Laboratory data

composition & method & saturation magnetisation [T] \\
\hline
Y0.94Gd1.07Yb0.57La0.42Al0.7Fe4.3O12 (Ia-3d, film, garnet, LPE epitaxial film on {111} Gd3Ga5O12) & experiment & 0.024 \\
Mg0.97Fe2.03O4 (polycrystal, spinel, 299 K) & experiment & 0.23 \\
Y2.9La0.1Fe3.8Ga1.2O12 (film, garnet, epitaxial film, 298 K) & experiment & 0.006 \\
Nd1.1Fe4B4 (Pccn, orthorhombic, 4.2 K) & experiment & 0.13 \\
CrTe (298 K) & experiment & 0.344 \\
BaFe12O19 (293 K) & experiment & 0.465 \\
MnAs (extrapolated to 0 K, 0 K) & experiment & 1.09 \\
Fe78Cr2B20 (amorphous, spontaneous polarisation, metallic glass, 298 K) & experiment & 1.4 \\
EuFeO3 (orthoferrite, weak net moment of canted antiferromagnet) & experiment & 0.00829 \\
Co (0 K) & experiment & 1.8 \\
Fe (0 K) & experiment & 2.187 \\
Ni (cubic, 298 K) & experiment & 0.62 \\
Fe (commercial soft iron, 99.9% Fe, saturation induction) & experiment & 2.15 \\
MnSb (pyrrhotite type, 298 K) & experiment & 0.89 \\
Ni (Fm-3m, film, fcc, typical, sputtered recording film) & experiment & 0.503 \\
Fe0.930Al0.070 & experiment & 1.9 \\
CuFe2O4 (tetragonal spinel, slow cooled, 298 K) & experiment & 0.17 \\
Ni (film, fcc, typical of evaporated or sputtered films) & experiment & 0.503 \\
BaNi0.5Zn0.5Fe17O27 (P63/mmc, W-type, 293 K) & experiment & 0.455 \\
Fe (polycrystal, commercial ingot iron, saturation induction, 298 K) & experiment & 2.16 \\
Fe (film, 100 nm film, in saturation) & experiment & 2.145 \\
Mn2Sb & experiment & 0.385 \\
Fe (polycrystal, commercial ingot, 99.95 wt% Fe) & experiment & 2.14 \\
SrNi2Fe16O27 (W-type hexaferrite, 300 K) & experiment & 0.403 \\